formula, source, density [g/cm³]
"Ba5(PO4)3Cl (P63/m, alforsite, apatite type)", experimental, 4.83
"Ru (film, hexagonal, 50 nm polycrystalline film, magnetron sputtered)", experimental, 12.4
MnSi (cubic), experimental, 5.9
"HCl (solid, 78 K)", experimental, 1.503
"Ag3CuS2 (I41/amd, jalpaite, X-ray density)", experimental, 6.78
(NH4)2Mg(SO4)2(H2O)6 (boussingaulite), experimental, 1.723
"Rb4Mo18Se20 (R-3, X-ray density from lattice parameters)", experimental, 6.07
"Ge (amorphous, film, sputtered at 600 K substrate temperature, may contain microvoids)", experimental, 5.17
"Ba(Er0.67W0.33)O3 (perovskite, from unit-cell volume)", experimental, 8.063
"Gd2O2S (ceramic, Pr, Ce-doped)", experimental, 7.34
AgI (iodyrite), experimental, 5.5
Si3N4 (β), experimental, 3.192
HoOF, experimental, 8.4
"Mg (polycrystal, 99.9% purity, melt deposited and extruded)", experimental, 1.7397
SiS2, experimental, 2.04
"U (γ, 1373 K)", experimental, 17.56
MnCl2(H2O)4 (monoclinic), experimental, 2.01
"Mn2O3 (α, 298 K)", experimental, 4.89
"Cu2CoSnSe4 (tetragonal, X-ray density)", experimental, 5.66
(ZrO2)0.9082(Yb2O3)0.0918, experimental, 6.6588
"Bi3(FeO4)(MoO4)2 (monoclinic, Fe and Mo ordered)", experimental, 7.16
"Cr (bc cubic, 293 K)", experimental, 7.15
"BaCO3 (orthorhombic, given as specific gravity)", experimental, 4.27
"La (given as specific gravity, 293 K)", experimental, 6.146